Laboratory data

composition	melting point (lab-measured) [°C]
CaSi2	1000
Ge2Sb2Te5 (heating rate 10 °C/min)	610